Reported measurements

- W: melting point (experimental) 3420 °C
- As2O3 (Fd-3m, arsenolite): melting point (experimental) 275 °C
- Pt3Sb2 (incongruent, peritectic): melting point (experimental) 739 °C
- KSCN: melting point (experimental) 173 °C